Experimental results

URu2Si2 (body-centred tetragonal) by measurement -> density 10.1 g/cm³
BaFe8(AsO4)6(OH)8(H2O)14 (barium pharmacosiderite, tetragonal, measured specific gravity) by measurement -> density 3 g/cm³
Se (trigonal (point group 32)) by measurement -> density 4.79 g/cm³
Li (printed as specific gravity, 293 K) by measurement -> density 0.53 g/cm³